Laboratory data

In the laboratory, AgI (at 659 nm, in the basal plane) shows a refractive index of 2.184.
According to lab measurements, Pt(NH3)2Cl2 (at 589 nm, greatest principal value) has a refractive index of 1.812.
In the laboratory, NaAlSi3O8 (at 589 nm, albite, high-temperature, greatest principal value) shows a refractive index of 1.5357.
According to lab measurements, NaAl3Si3O10(OH)2 (at 589 nm, paragonite, single value for birefringent crystal) has a refractive index of 1.6.
According to lab measurements, Al (at 193 nm) has a refractive index of 0.117.
In the laboratory, K2Cr2O7 (at 589 nm, lopezite, middle principal value) shows a refractive index of 1.732.
According to lab measurements, (NH4)2Pb(SO4)2 (at 589 nm, in the basal plane) has a refractive index of 1.721.
In the laboratory, Ag2SO4 (at 589 nm, orthorhombic, least principal value) shows a refractive index of 1.7583.
In the laboratory, LiIO3 (at 633 nm, hexagonal, class 6, along c) shows a refractive index of 1.74.
According to lab measurements, NH4HCO3 (at 589 nm, anisotropic crystal) has a refractive index of 1.5358.
In the laboratory, Co(NH4)2(SO4)2(H2O)6 (at 589 nm, monoclinic, middle principal value) shows a refractive index of 1.495.
In the laboratory, CaP2O6 (at 589 nm, biaxial form, least principal value) shows a refractive index of 1.587.
In the laboratory, TiO2 (P42/mnm, powder, rutile, average over orientations) shows a refractive index of 2.76.
According to lab measurements, Ba2SiO4 (Pnma, at 589 nm, greatest principal value) has a refractive index of 1.83.
According to lab measurements, Fe5(PO4)4(OH)2(H2O)2 (at 589 nm, giniite, greatest principal value) has a refractive index of 1.812.
According to lab measurements, LiHoF4 (I41/a, at 589 nm, along c) has a refractive index of 1.498.
According to lab measurements, FeF3 (at 589 nm, greatest principal value) has a refractive index of 1.552.
In the laboratory, AlAs0.56Sb0.44 (at 1300 nm) shows a refractive index of 3.15.
In the laboratory, Sr(PO3)2 (amorphous, at 546.06 nm, melt-quenched glass) shows a refractive index of 1.5591.
In the laboratory, TiO2 (Pbca, at 589 nm, brookite, middle principal value, 873 K) shows a refractive index of 2.5981.
According to lab measurements, BaB2O4 (at 532 nm, α, along c) has a refractive index of 1.5534.
According to lab measurements, ZnCO3 (R-3c, at 656 nm, smithsonite, natural, about 1 wt% Fe, Mg, Ca oxides, along c) has a refractive index of 1.619.
According to lab measurements, LiF (at 1030 nm) has a refractive index of 1.387.
According to lab measurements, Fe3(OH)2(PO4)2(H2O)4 (at 589 nm, whitmoreite, greatest principal value) has a refractive index of 1.745.
According to lab measurements, ZnS (at 1400 nm, α, in the basal plane, 298 K) has a refractive index of 2.285.
According to lab measurements, Na0.8Ca0.2Al1.2Si2.8O8 (at 589 nm, oligoclase, greatest principal value) has a refractive index of 1.546.
According to lab measurements, Na2CO3 (at 589 nm, least principal value, 298 K) has a refractive index of 1.415.
According to lab measurements, CsI (at 5000 nm) has a refractive index of 1.742.
According to lab measurements, TiO2 (I41/amd, at 589 nm, anatase, polarization-averaged) has a refractive index of 2.537.
According to lab measurements, ZnSe has a refractive index of 2.49.
According to lab measurements, FeCl2(H2O)2 (at 589 nm, least principal value) has a refractive index of 1.605.
In the laboratory, Al2SiO5 (P-1, at 589 nm, kyanite, mean of the principal indices) shows a refractive index of 1.723.